Values from experiment

composition & method & diffusion prefactor D0 [cm²/s] \\
\hline
FeOOH (α, for H, 309 to 367 K) & experiment & 6.5e-13 \\
In0.51Pd0.49 (polycrystal, for Pd, 1056 to 1270 K) & experiment & 0.12 \\
In0.07Pb0.93 (polycrystal, for Pb, 468 to 558 K) & experiment & 0.00072 \\
Pb (for In) & experiment & 2.2 \\